composition	ferroelectric Curie temperature (measured) [°C]
PbMg0.2333Nb0.4667Ti0.3O3	138
Ge4SbTe5 (film, NaCl type, approximate, broad endothermic peak maximum, crystallized from amorphous film removed from substrate)	327
LiNbO3 (congruent composition)	1142
BaZr0.2Ti0.8O3 (temperature of permittivity maximum at 1 kHz)	32
Ba0.95Ca0.05TiO3 (ceramic)	113
LiNbO3 (doped with 5.13 mol% Mg, congruent Li/Nb 0.946)	1205
PbZr0.3954Ti0.450Nb0.1031Zn0.0181Mn0.0334O3 (ceramic, perovskite)	316
KNbO3 (perovskite, tetragonal to cubic, on heating)	456
Ba2NaNb5O15	585
K0.40Na0.60Ta0.41Nb0.59O3	201
BaTiO3 (perovskite, tetragonal to cubic transition on heating)	130
Ba0.95Ce0.05Ti0.9875O3 (ceramic, at 1 kHz, conventionally sintered)	21
Bi0.365Pb0.635Sc0.365Ti0.635O3	446
BaTiO3 (perovskite)	118
K0.5Bi4.5Ti4O15	515
Bi0.43Pb0.57Sc0.43Ti0.57O3 (rhombohedral perovskite, tetragonal to cubic; rhombohedral-tetragonal transition at 349 C)	404
BaTiO3 (perovskite)	125
BaTiO3 (cubic to tetragonal transition)	123
BaTiO3 (ceramic)	120
KNbO3 (cubic to tetragonal transition)	435
BiFeO3 (R3c, alpha-beta transition)	810
BaTiO3 (ceramic, tetragonal to cubic transition)	125
BiFeO3 (perovskite)	830
BaTiO3 (perovskite, to cubic paraelectric phase)	120
Bi0.481Na0.426K0.055Ba0.038TiO3 (ceramic, 001-textured 77%, Bi4Ti3O12 template)	375
PbNb2O6 (ceramic, commercial piezoelectric ceramic, approximate)	550
HoBi3Ti3O12	440
PbTiO3 (film, epitaxial on MgO (100))	485
Bi0.43Pb0.57Sc0.43Ti0.57O3	402
Bi5Ti3FeO15 (Aurivillius, approximate; A21am to I4/mmm transition)	750
Pb0.99La0.01(Zr0.53Ti0.47)0.9975O3 (ceramic)	330
(Pb(Ni0.3333Nb0.6667)O3)0.60(PbTiO3)0.40 (perovskite, approximate value, at morphotropic phase boundary composition)	130